Values from experiment

composition, source, density [g/cm³]
"Ag2Te (hessite, orthorhombic, calculated from X-ray cell)", measured, 8.35
"La2PdO4 (I4/mmm, powder)", measured, 7.177
"PbCd0.5W0.5O3 (perovskite, from unit-cell volume)", measured, 9.48
"BaSO4 (orthorhombic, given as specific gravity)", measured, 4.5
"(ZrO2)0.97(Y2O3)0.03 (ceramic, sintered, 298 K)", measured, 6
Fe2TiO4 (ulvöspinel), measured, 4.78
"Mg0.5Fe0.5Ti2O5 (Cmcm, pseudobrookite)", measured, 3.904
"CoAs (orthorhombic, 298 K)", measured, 8.22